Values from experiment

YNi2B2C was studied experimentally, and its superconducting temperature equals 14 K.